Table 8. Energy gap of some solids
Material	$E_g$ (eV)
K4GeP4S12	3.0
K3Ta2AsS11	2.21